composition, source, resistivity [μΩ cm]
Pt0.956Mo0.044 (298 K), experimental, 31.5
"Ag (ideal, residual resistivity subtracted, 250 K)", experimental, 1.34
"LaOFeAs (approximate, undoped parent compound, 300 K)", experimental, 4500
"Be (polycrystal, hexagonal, 273 K)", experimental, 2.78
"La0.7Sr0.3MnO3 (approximate, 77 K)", experimental, 200
"Pt0.826Rh0.174 (10 wt% Rh, thermoelement grade, 273 K)", experimental, 18.4
"Li (residual resistivity subtracted, 295 K)", experimental, 9.32
W (wire-table value), experimental, 5.51
Pt (600 K), experimental, 21.8
"Co68B20C12 (amorphous, 298 K)", experimental, 143
"HfN (Fm-3m, rocksalt, 298 K)", experimental, 27
"Mg (hexagonal, 293 K)", experimental, 4.55
"Gd (P63/mmc, hcp)", experimental, 120
Mo (1073 K), experimental, 25
"MoSi2 (film, approximate, thin film)", experimental, 90
NbB2, experimental, 42.7
"Cu0.893Ni0.107 (fcc, nominal composition, guide value)", experimental, 15
"C16AsF5 (conductivity, in the basal plane, 298 K)", experimental, 4.55
W (2003 K), experimental, 60
Zn (293 K), experimental, 6.3
W (2800 K), experimental, 83
"Tb (along c, 298 K)", experimental, 101
"TaSi2 (film, CVD, annealed at ≤1000 C)", experimental, 38
"Ag0.597Pd0.403 (polycrystal, 293 K)", experimental, 21.1
"Al (given as electrical conductivity, 298 K)", experimental, 2.74
Ni (300 K), experimental, 7.37
CrSi, experimental, 129
Au (600 K), experimental, 4.87
"Al (polycrystal, soft annealed foil, 81 K)", experimental, 0.372
"YB4 (annealed 1 d at 2073 K, along c, 298 K)", experimental, 23
Au (273 K), experimental, 2.065
"Cu0.030Au0.970 (alloy, 1 wt% Cu, 293 K)", experimental, 3.57